## DyAlO3 (perovskite, approximate value)
Measured results
Néel temperature: 3.5 K